Measured properties

[measured] CdTe (at 1 kHz): static permittivity = 10.9
[measured] Li2SO4(H2O) (eps22 component, along b): static permittivity = 10.3
[measured] Ca0.93Pr0.07(Li0.3333Nb0.6667)0.95Zr0.05O3 (ceramic, orthorhombic perovskite, at 5-8 GHz, oxygen-deficient O3-delta, over 96% dense): static permittivity = 30.1
[measured] Ba4Sm9.233Li0.3Ti18O54 (ceramic, tungstenbronze-type like, microwave frequency, composition approximate (Li about 0.3)): static permittivity = 83
[measured] CaWO4 (ceramic, microwave frequency, sintered 1150 C): static permittivity = 10
[measured] KNbO3 (eps33, clamped, along c): static permittivity = 24
[measured] Bi2SeO5 (approximate, holds even in ultra-thin layers): static permittivity = 20
[measured] Sr5Ce2Ti8O25 (ceramic, at microwave (GHz) frequency): static permittivity = 142
[measured] GaAs (microwave): static permittivity = 13.1
[measured] NaNO2 (orthorhombic, small-signal, along c, 298 K): static permittivity = 5
[measured] TiO2 (P42/mnm, rutile, at 10 kHz to 1 MHz, along c, 300 K): static permittivity = 170
[measured] ZnS (eps11, unclamped, at 10 kHz, 77 K): static permittivity = 8.14
[measured] BaMgF4 (eps22, listed in unclamped column, along b): static permittivity = 8.24
[measured] BeO (ceramic, at 1 MHz): static permittivity = 6.6
[measured] ZrO2 (amorphous, film): static permittivity = 25
[measured] HgSb4S8 (livingstonite, at microwave frequency, in the basal plane, 295 K): static permittivity = 27
[measured] Ba5LaTi2Nb3O18 (ceramic, microwave frequency): static permittivity = 57.3
[measured] Ba4La2Ti4Ta6O30 (ceramic, at microwave (GHz) frequency): static permittivity = 131.8
[measured] Li0.25Sm0.75Mg0.25Ti0.75O3 (Pnma, ceramic, perovskite, microwave frequency, 96.1% dense): static permittivity = 38.5
[measured] Bi0.475Na0.45125K0.02375Ba0.05TiO3 (ceramic): static permittivity = 853
[measured] Te (clamped, along c): static permittivity = 53
[measured] Bi1.5ZnNb1.5O7 (ceramic, cubic pyrochlore, at 3.5 GHz, 298 K): static permittivity = 140
[measured] NiWO4 (epsilon33, at 5-500 kHz, along x3, 298 K): static permittivity = 19.7
[measured] (K0.55Na0.45)0.965Li0.035Nb0.8Ta0.2O3: static permittivity = 1290
[measured] CdSe: static permittivity = 10.1
[measured] BaHf0.5Ti0.5O3 (film, approximate, after 700 °C anneal, on TiN): static permittivity = 90
[measured] LiF (at 100 Hz to 10 GHz, 298 K): static permittivity = 9
[measured] Ca3SnSi2O9 (ceramic, cuspidine, microwave frequency): static permittivity = 8.4
[measured] Pb0.99Ca0.01Zr0.53Ti0.47O3 (ceramic, poled, constant stress (eps33T), along poling axis): static permittivity = 624
[measured] Mg2SiO4 (ceramic, forsterite, commercial microwave dielectric ceramic): static permittivity = 6.3
[measured] Na0.47Bi0.47Ba0.06TiO3 (film, approximate, 100 Hz-1 MHz, porous film grown at 730 C on Pt/TiO2/SiO2/Si, 298 K): static permittivity = 700
[measured] TlCl (290 K): static permittivity = 32.6